TiN0.26 (hexagonal) | lab-measured | unit cell a = 2.956 Å, c = 4.765 Å
NaMg3Al6B3Si6O27(OH)4 (R3m, dravite (tourmaline), 298 K) | lab-measured | unit cell a = 15.93 Å, c = 7.18 Å